{"formula": "Fe (273 K)", "source": "experimental", "heat capacity [J/(mol K)]": 23.5}
{"formula": "Pb (mean over range, 290 to 373 K)", "source": "experimental", "heat capacity [J/(mol K)]": 26.87}
{"formula": "PbBr2 (273 K)", "source": "experimental", "heat capacity [J/(mol K)]": 77.1}
{"formula": "Cu2S (α, 298.15 K)", "source": "experimental", "heat capacity [J/(mol K)]": 76.91}